compound & method & refractive index \\
\hline
Na6H2Ti(SiO3)6 (at 589 nm, kazakovite, in the basal plane) & experiment & 1.648 \\
Al2O3 (sapphire, average value) & experiment & 1.7 \\
InN (P63mc, at 1000 nm, wurtzite) & experiment & 2.56 \\
Al (at 750 nm) & experiment & 1.8 \\
LiB3O5 (Pna21, at 1064 nm, least principal value, 298 K) & experiment & 1.566 \\
LiOH (at 589 nm, along c) & experiment & 1.452 \\
Fe2(SO4)3 (at 589 nm, middle principal value, 298 K) & experiment & 1.814 \\
Mg0.5Fe0.5SiO3 (at 589 nm, clinohypersthene, greatest principal value) & experiment & 1.735 \\